Experimental results

Task: give the experimental result for PbBi2Nb2O9.
Answer: ferroelectric Curie temperature 526 °C

Task: give the experimental result for BaTiO3 (ceramic, undoped).
Answer: ferroelectric Curie temperature 120 °C